Task: give the experimental result for Si (donor, interstitial, for Mn4 cluster).
Answer: defect level below the conduction band 0.28 eV

Task: give the experimental result for Ge (donor ionization energy, for P).
Answer: defect level below the conduction band 0.012 eV

Q: What defect level below the conduction band has been measured for Si (n-type, proton-irradiated, for vacancy-oxygen pair)?
A: 0.18 eV.

Task: give the experimental result for GaAs (for As interstitial).
Answer: defect level below the conduction band 0.5 eV